Experimental results

[measured] YAlO3 (doped with 1 at.% Nd, along b, 298 K): linear thermal expansion coefficient = 4.3 10⁻⁶/K
[measured] Fe (Im-3m, α (bcc), approximate): linear thermal expansion coefficient = 13 10⁻⁶/K
[measured] Ba2NaNb5O15 (along a, 673 to 723 K): linear thermal expansion coefficient = 8.3 10⁻⁶/K
[measured] Li (298 K): linear thermal expansion coefficient = 46 10⁻⁶/K
[measured] CrB2 (P6/mmm, AlB2 type): linear thermal expansion coefficient = 11 10⁻⁶/K
[measured] NaAlSi2O6 (jadeite, along c, 297 to 1073 K): linear thermal expansion coefficient = 6.3 10⁻⁶/K
[measured] Y3Al5O12 (garnet, doped with 1 at% Nd, along [111], 273 to 523 K): linear thermal expansion coefficient = 7.8 10⁻⁶/K
[measured] Li2ZnSiO4 (293 to 473 K): linear thermal expansion coefficient = 9 10⁻⁶/K
[measured] Mg2SiO4 (ceramic, sintered, bulk density 2.8 g/cm3, 298 to 573 K): linear thermal expansion coefficient = 10 10⁻⁶/K
[measured] Al2TiO5 (orthorhombic, along c, 298 to 1273 K): linear thermal expansion coefficient = 20.8 10⁻⁶/K
[measured] C (graphite, 273 to 373 K): linear thermal expansion coefficient = 7.8 10⁻⁶/K
[measured] TaC: linear thermal expansion coefficient = 5.5 10⁻⁶/K
[measured] CaCO3 (R-3c, calcite, mean, measured up to 900 C, along c): linear thermal expansion coefficient = 32.3 10⁻⁶/K
[measured] Ag (273 to 673 K): linear thermal expansion coefficient = 20.58 10⁻⁶/K
[measured] InP (cubic, 300 K): linear thermal expansion coefficient = 4.75 10⁻⁶/K
[measured] Cr (573 K): linear thermal expansion coefficient = 9.1 10⁻⁶/K